Experimental results

formula, source, refractive index
Al (at 886 nm), measured, 2.2
"BaTiSi3O9 (P-6c2, at 589 nm, benitoite, in the basal plane)", measured, 1.8